Experimental results

composition & method & density [g/cm³] \\
\hline
Mn3Al2Si3O12 (Ia-3d, spessartine (garnet), printed as specific gravity) & experiment & 4.2 \\
K0.611Tl0.389Al(SO4)2(H2O)12 (298 K) & experiment & 2 \\